For Nb₂SC, the band gap is zero.

Lutetium dicarbide (LuC₂) has a band gap of 0 eV. It is a metal.